Measured properties

By experiment, one obtains for PbO (yellow, 298 K) a standard entropy of 67.42 J/(mol K). By experiment, one obtains for CdI2 (α, 298 K) a standard entropy of 161.1 J/(mol K). Measurements on NbF5 (monoclinic, 298 K) yield a standard entropy of 160 J/(mol K). By experiment, one obtains for Ca3Si2O7(H2O)3 (298 K) a standard entropy of 312.1 J/(mol K). Measurements on SrHfO3 (monoclinic, 298 K) yield a standard entropy of 113 J/(mol K). By experiment, one obtains for CaMgSiO4 (monticellite, 298 K) a standard entropy of 110.5 J/(mol K). Measurements on P (α, white, 298 K) yield a standard entropy of 41.1 J/(mol K). Measurements on WO2.90 (298.15 K) yield a standard entropy of 73.2 J/(mol K). Measurements on K2O (298 K) yield a standard entropy of 94.1 J/(mol K). By experiment, one obtains for PbO (litharge, 298 K) a standard entropy of 66.5 J/(mol K). Measurements on Cu9BiSe6 (298 K) yield a standard entropy of 659 J/(mol K). Measurements on Na (298 K) yield a standard entropy of 51.46 J/(mol K). Measurements on SrSO4 (298 K) yield a standard entropy of 121.7 J/(mol K). By experiment, one obtains for Ti (298 K) a standard entropy of 30.3 J/(mol K). Measurements on Hg2Cl2 (298 K) yield a standard entropy of 196.2 J/(mol K). By experiment, one obtains for Dy2O3 (298 K) a standard entropy of 149.89 J/(mol K). By experiment, one obtains for SnTe (cubic) a standard entropy of 103 J/(mol K). Measurements on Ga2O3 (298 K) yield a standard entropy of 84.68 J/(mol K). By experiment, one obtains for NaAlSi3O8 (high albite, 298 K) a standard entropy of 226.4 J/(mol K). Measurements on Tl6SBr4 (298 K) yield a standard entropy of 644 J/(mol K). Measurements on Na2HPO4(H2O)12 (298 K) yield a standard entropy of 621.6 J/(mol K). Measurements on SiO2 (298 K) yield a standard entropy of 41.5 J/(mol K). By experiment, one obtains for LiH (298.15 K) a standard entropy of 20.08 J/(mol K). By experiment, one obtains for ReCl3 (298 K) a standard entropy of 123.9 J/(mol K).